When Bi0.36Pb0.64Sc0.36Ti0.64O3 (ceramic) is measured, the ferroelectric Curie temperature is 450 °C.
When PbTa2O6 (tungsten bronze) is measured, the ferroelectric Curie temperature is 260 °C.
Researchers measured Sr4NaLiNb10O30 (tungsten bronze) and found that its ferroelectric Curie temperature is 260 °C.
Researchers measured BaBi1.8Ce0.2Nb2O9 (ceramic) and found that its ferroelectric Curie temperature is 330 °C.
When AgNbO3 (ceramic, orthorhombic M1, ferroelectric M1 to antiferroelectric M2 transition, diffuse) is measured, the ferroelectric Curie temperature is 67 °C.
When LiTaO3 (R3c, stoichiometric composition) is measured, the ferroelectric Curie temperature is 680 °C.
Researchers measured BaBi5Ti4FeO18 (layer-structure oxide, approximate; ferroelectricity marked uncertain) and found that its ferroelectric Curie temperature is 570 °C.
When Pb(Mg0.3333Nb0.6667)0.7Ti0.3O3 is measured, the ferroelectric Curie temperature is 140 °C.